composition, source, density [g/cm³]
"Cu2GeS3 (cubic, X-ray density from lattice parameters)", lab-measured, 4.36